Measured properties

Task: give the experimental result for C (amorphous, film, amorphous diamondlike carbon).
Answer: Poisson's ratio 0.17

Q: What Poisson's ratio has been measured for H2O (ice)?
A: 0.28.